composition & method & heat capacity [J/(mol K)] \\
\hline
Co & experiment & 25.91 \\
Rb (Im-3m, bcc) & experiment & 28.7 \\
Na3AlF6 (cryolite, 298 K) & experiment & 222.5 \\
SiO2 (mean over 0-100 C, 273 to 373 K) & experiment & 48 \\
CaCO3 & experiment & 80 \\
CaSO4 (α, 298 K) & experiment & 100.2 \\
Gd2O3 (298.15 K) & experiment & 106.7 \\
BN (turbostratic) & experiment & 21.72 \\
HgS (273 K) & experiment & 49.2 \\
W (mean over 32-212 F, 273 to 373 K) & experiment & 26.2 \\
RbBr (Fm-3m, rock salt, 295 K) & experiment & 51.76 \\
GaN & experiment & 35.2 \\
Ag3Sb (mean over 17-100 C, 290 to 373 K) & experiment & 103 \\
NaBO2 (298.15 K) & experiment & 65.9 \\
NiSe2 (298.15 K) & experiment & 74.5 \\
Pd (fcc, 273 K) & experiment & 25.8 \\